Reported measurements

| compound | density [g/cm³], measured |
|---|---|
| In4Sn3O12 (rhombohedral, calculated X-ray density) | 7.303 |
| Al2O3 (ceramic, 99.8% Al2O3, bulk density of sintered ceramic) | 3.96 |
| K2SO4 (298 K) | 2.7 |
| Pb6Sb14S27 (zinckenite) | 5.3 |
| Rh2O3 (Pbcn, II, orthorhombic Pbna, 298 K) | 8.36 |
| CdGa2Te4 (I-4, thiogallate type, directly measured density) | 5.63 |
| Mg1.81Fe0.19SiO4 (Pnma, olivine, natural San Carlos peridot, Fo90.3-90.8) | 3.334 |
| NH4TcO4 | 2.73 |
| Ag2SiS3 (monoclinic, calculated from X-ray cell) | 4.3988 |
| MgCO3(H2O)3 (P21/c, nesquehonite) | 1.852 |
| TlAsS2 | 5.53 |
| Pt (Fm-3m, pure) | 21.45 |
| NH4H2AsO4 (I-42d, tetragonal) | 2.311 |
| Xe2SO3F3AsF6 (P21/c, calculated from X-ray cell) | 3.45 |
| K4Nb6O17 (theoretical (fully dense) density) | 3.9 |
| B2O3 (amorphous, glass, 273 K) | 1.8766 |
| AgNO3 (298 K) | 4.35 |
| Ru (293 K) | 12.5 |
| GaTlSiS4 (orthorhombic, X-ray density) | 4.25 |
| Th(Pt(CN)4)2(H2O)16 (orthorhombic) | 2.46 |
| Zr(BH4)4 (P-43m) | 1.13 |
| BaSO4 (barite, approximate, natural mineral) | 4.5 |
| Cu (cubic) | 9 |
| PbSe (Fm-3m, rock salt) | 8.26 |